Reported measurements

When Sb (273 K) is measured, the resistivity is 35.42 μΩ cm.

Researchers measured Pt (273 K) and found that its resistivity is 10.21 μΩ cm.

When Mo (average value for heating conductor, 293 K) is measured, the resistivity is 5.5 μΩ cm.

When TiC (density 4.5 g/cm3, 293 K) is measured, the resistivity is 50 μΩ cm.

When Fe3O4 (magnetite, 298 K) is measured, the resistivity is 5200 μΩ cm.

Researchers measured Cu0.796Pd0.204 (70 wt% Cu, 350 K) and found that its resistivity is 17.41 μΩ cm.

When Cu (film, large-grained sputtered film, annealed at 450 C in N2) is measured, the resistivity is 1.76 μΩ cm.

Researchers measured MgZn (polycrystal, electrical conductivity, deformed sample, 313 K) and found that its resistivity is 35.088 μΩ cm.